{"formula": "Pb0.4Ca0.6Fe0.45Nb0.45Sn0.1O3 (ceramic, microwave frequency)", "source": "measured", "static permittivity": 70.3}
{"formula": "Fe2O3 (α, 298 K)", "source": "measured", "static permittivity": 25}
{"formula": "PbTiO3 (film, polycrystalline layer)", "source": "measured", "static permittivity": 200}
{"formula": "Pb(Zr0.52Ti0.48)O3 (ceramic, perovskite, poled ceramic, along poling axis, constant stress, along c, 298 K)", "source": "measured", "static permittivity": 730}
{"formula": "MnWO4 (at 5-500 kHz, along c, 298 K)", "source": "measured", "static permittivity": 16.5}
{"formula": "Sb2Te3 (R-3m, trigonal, in the basal plane)", "source": "measured", "static permittivity": 168}
{"formula": "TiO2 (P42/mnm, rutile, at high radio frequency, approximate, beyond range of comparison liquids, in the basal plane)", "source": "measured", "static permittivity": 89}
{"formula": "Rb2CO3 (at 0.2 MHz, 292 K)", "source": "measured", "static permittivity": 6.73}